Measured properties

By experiment, one obtains for Ru2FeSn (Heusler) a Curie temperature of 593 K.
By experiment, one obtains for MnCo2O4 (spinel) a Curie temperature of 185 K.
Measurements on UCuSb2 yield a Curie temperature of 113 K.
Measurements on Dy (helical to ferromagnetic transition) yield a Curie temperature of 88.3 K.
By experiment, one obtains for SmOs4Sb12 (filled skutterudite) a Curie temperature of 2.6 K.
By experiment, one obtains for Y3Fe62B14 (metastable cubic phase) a Curie temperature of 510 K.
By experiment, one obtains for Ni3B7O13I a Curie temperature of 64 K.
Measurements on Ga0.99Mn0.01As (film, annealed epitaxial film, 70-200 nm thick) yield a Curie temperature of 41 K.
Measurements on LaFe11.384Mn0.356Si1.26H1.52 (first-order transition) yield a Curie temperature of 290 K.
Measurements on Fe3BO6 yield a Curie temperature of 508 K.
By experiment, one obtains for Er2Mn2O7 (Fd-3m, cubic pyrochlore) a Curie temperature of 34.5 K.
By experiment, one obtains for NpN (Fm-3m, NaCl type) a Curie temperature of 87 K.
By experiment, one obtains for Rb(Zn0.78Li0.15Mn0.07)4As3 a Curie temperature of 24 K.
Measurements on Pd2MnSn (Fm-3m, Heusler) yield a Curie temperature of 189 K.
By experiment, one obtains for DyFe1.6Mn0.4 (Fd-3m, powder, C15 (MgCu2 type)) a Curie temperature of 488 K.
Measurements on Tm0.78Lu0.22 yield a Curie temperature of 11 K.
Measurements on Pr0.5Sr0.5MnO3 (approximate; paramagnetic to ferromagnetic, antiferromagnetic at lower temperature) yield a Curie temperature of 265 K.
By experiment, one obtains for TbRh1.1Sn3.6 a Curie temperature of 3.8 K.
By experiment, one obtains for Mn2VO4 a Curie temperature of 45 K.
By experiment, one obtains for CoMn2O4 a Curie temperature of 80 K.
By experiment, one obtains for Pr0.7Ba0.3MnO3 (perovskite) a Curie temperature of 190 K.